Values from experiment

## BN (cubic (fcc))
Lab-measured results
density: 3.43 g/cm³

## SeCl4 (α)
Lab-measured results
density: 2.68 g/cm³

## Nb3Sn (Pm-3n, A15)
Lab-measured results
density: 8.92 g/cm³

## BAs
Lab-measured results
density: 5.22 g/cm³

## VF3 (powder, printed as specific gravity, 292 K)
Lab-measured results
density: 3.3628 g/cm³

## VH2
Lab-measured results
density: 4.55 g/cm³

## Al2SiO5 (Pnnm, andalusite, specific gravity of natural mineral)
Lab-measured results
density: 3.16 g/cm³

## Cr2U2O9 (Pbcn, calculated from X-ray cell)
Lab-measured results
density: 8.36 g/cm³

## Pb3(AsO4)2
Lab-measured results
density: 7.8 g/cm³

## ZnAl2O4 (Fd-3m, gahnite, nearly pure natural gemstone)
Lab-measured results
density: 4.64 g/cm³

## LiBrO3 (298 K)
Lab-measured results
density: 3.76 g/cm³

## CuGe2P3
Lab-measured results
density: 4.318 g/cm³

## Bi12GeO20 (I23, sillenite)
Lab-measured results
density: 9.2 g/cm³

## CeAl3(PO4)2(OH)6 (florencite, natural mineral, Brazil)
Lab-measured results
density: 3.586 g/cm³

## MnGeN2 (Pna21, MgGeN2 type, orthorhombic)
Lab-measured results
density: 5.15 g/cm³

## RbAl(SO4)2(H2O)12 (alum, 298 K)
Lab-measured results
density: 1.884 g/cm³

## Mg3Si2O5(OH)4 (chrysotile)
Lab-measured results
density: 2.4 g/cm³

## KMnO4 (293 to 298 K)
Lab-measured results
density: 2.7 g/cm³

## SrC2
Lab-measured results
density: 3.19 g/cm³

## HgS (black (metacinnabar))
Lab-measured results
density: 7.7 g/cm³

## Fe2(SO4)3(H2O)11 (P-1, quenstedtite)
Lab-measured results
density: 2.147 g/cm³

## GeS (orthorhombic)
Lab-measured results
density: 4.24 g/cm³

## Y2O3 (theoretical (fully dense))
Lab-measured results
density: 5.03 g/cm³

## HgTe (F-43m, zincblende, 300 K)
Lab-measured results
density: 8.05 g/cm³